Measured properties

compound & method & defect level above the valence band [eV] \\
\hline
ZnTe (acceptor, Cr2+ to Cr1+, optical (not thermal) ionization energy, for Cr) & experiment & 1.46 \\
Si (donor, pair axis <111>, for Fe-B pair) & experiment & 0.1 \\
AlN (P63mc, wurtzite, acceptor, for Mg) & experiment & 0.51 \\
GaP (double acceptor (-/=), for Cr) & experiment & 1.85 \\
Si (for Ti) & experiment & 0.29 \\
Ge (acceptor, low concentration, for B) & experiment & 0.0104 \\
Ge (acceptor, for Cd) & experiment & 0.16 \\
Ge (acceptor, for Fe) & experiment & 0.35 \\
GaAs (F-43m, zincblende, acceptor, for Sn) & experiment & 0.17 \\
Si (donor, Ag(D) centre, for Ag) & experiment & 0.34 \\
GaN (acceptor, one of five Zn levels, for Zn) & experiment & 1.02 \\
Si (hole trap, for Fe_i-V complex (interstitial Fe, vacancy)) & experiment & 0.5 \\
Ge (first level of double acceptor, for Mn) & experiment & 0.16 \\
CdTe (acceptor, Te site, for Sb) & experiment & 0.28 \\
Ag0.18Cu0.82InSe2 (film, near-conduction-band trap, attributed to divacancy, optical threshold, for Se-Cu divacancy) & experiment & 0.87 \\
Si (acceptor, for Al) & experiment & 0.067 \\
SiC (acceptor, thermal ionization energy, first of three centers, for Al) & experiment & 0.27 \\
CdS (deep acceptor, Cd site, within triple centre, identification tentative, for Cu) & experiment & 0.68 \\
ZnSe (single donor (0/+), for Ni) & experiment & 0.16 \\
Si (for Fe) & experiment & 0.22 \\
Si (donor, positive ion state (A+), for Au) & experiment & 0.35 \\
Si (acceptor, for Cu) & experiment & 0.24 \\
GaP (deep acceptor, Cu on Ga site, in complex with NN1 pair, for Cu) & experiment & 0.51 \\
Ge (Fd-3m, diamond, acceptor, for In) & experiment & 0.011 \\